Values from experiment

CaH2 (298 K) | lab-measured | formation enthalpy -187 kJ/mol
BiNa3 | lab-measured | formation enthalpy -190.5 kJ/mol